When GaAs (acceptor, substitutional, for Cr, 320 K) is measured, the defect level above the valence band is 0.75 eV.
When Si (for divacancy) is measured, the defect level above the valence band is 0.21 eV.
When GaAs (acceptor, As site, for Sn) is measured, the defect level above the valence band is 0.17 eV.
When GaP (second acceptor level, Ni2+/Ni+, Ga site, optical, for Ni) is measured, the defect level above the valence band is 1.57 eV.
When GaAs (Cu-related, earlier attributed to Ni, for Cu) is measured, the defect level above the valence band is 0.4 eV.
When Ge (acceptor, for Au, 77 K) is measured, the defect level above the valence band is 0.15 eV.
When GaAs (acceptor, for Cu) is measured, the defect level above the valence band is 0.19 eV.
Researchers measured Si (p-type, B-doped Czochralski, after rapid thermal processing, for divacancy) and found that its defect level above the valence band is 0.23 eV.